Laboratory data

formula	saturation magnetostriction (lab-measured) [10⁻⁶]
Ni0.588Fe0.412 (60 wt% Ni, along [100])	27
Fe72.8Ga27.2 (value is (3/2) lambda100, not lambda100, along [100], 298 K)	350
Fe80Ga17.5Al2.5 (polycrystal, directionally grown, zero prestress)	204
Ni (along [111], 298 K)	-24.3
MgFe2O4 (spinel, along [100])	-10.5
Ni (polycrystal, soft-annealed, at about 3000 Oe)	-35
Fe78Cr2P13C7 (amorphous, melt-quenched ribbon, 298 K)	23
Fe (along [111], 77 K)	-30